Values from experiment

- Cu3N: band gap (measured) 1.75 eV